Measured properties

- Bi (atomisation enthalpy at 298 K, from standard state, 298 K): cohesive energy (measured) 207.1 kJ/mol
- Na (standard enthalpy of sublimation): cohesive energy (measured) 108.7 kJ/mol
- Tm (P63/mmc, A3): cohesive energy (measured) 233 kJ/mol
- V (standard enthalpy of atomization): cohesive energy (measured) 514.2 kJ/mol
- Ta: cohesive energy (measured) 780.5 kJ/mol
- S (enthalpy of atomisation at 298.15 K, 298 K): cohesive energy (measured) 277.8 kJ/mol
- Sm (enthalpy of atomisation at 298 K, 298 K): cohesive energy (measured) 209 kJ/mol
- Co (hcp, enthalpy of atomisation at 298 K, 298 K): cohesive energy (measured) 428 kJ/mol
- Si (enthalpy of formation of monatomic gas): cohesive energy (measured) 454 kJ/mol
- Ra (atomisation enthalpy): cohesive energy (measured) 159 kJ/mol
- Gd (enthalpy of atomization at 298.15 K, 298.15 K): cohesive energy (measured) 397.5 kJ/mol
- Mg (atomisation enthalpy at 298 K from standard-state element, 298 K): cohesive energy (measured) 147.1 kJ/mol